TiB2 (liquid metal, in argon, with Ni) | lab-measured | work of adhesion 2.22 J/m²
TiC (ceramic, liquid metal, reactive wetting, after 120 min in argon, with Al0.827Cu0.173, 1073 K) | lab-measured | work of adhesion 1.48 J/m²
C (graphite, liquid metal, with Sn, 1173 K) | lab-measured | work of adhesion 0.04 J/m²
SiC (ceramic, liquid metal with 4.3 at% Si, reaction-bonded SiC, with Cu, 1408 K) | lab-measured | work of adhesion 0.898 J/m²
Al2O3 (liquid metal, at metal's melting point, with Co) | lab-measured | work of adhesion 1.14 J/m²
C (graphite, liquid metal, with Cu, 1273 K) | lab-measured | work of adhesion 0.315 J/m²
Al2O3 (polycrystal, liquid metal, with Co) | lab-measured | work of adhesion 0.619 J/m²
C (graphite, liquid metal, with Ag, 1273 K) | lab-measured | work of adhesion 0.25 J/m²